Reported measurements

According to lab measurements, Cd2Bi2O4I2 (LiBi3O4Cl2 type) has a unit cell of a = 3.978 Å, c = 13.27 Å.

According to lab measurements, B (298 K) has a unit cell of a = 4.91 Å, c = 12.6 Å.

According to lab measurements, FeF2 (P42/mnm, rutile type) has a unit cell of a = 4.68 Å, c = 3.28 Å.

According to lab measurements, Zn2(AsO4)(OH) (adamite, natural, Thasos) has a unit cell of a = 8.34 Å, b = 8.56 Å, c = 6.09 Å.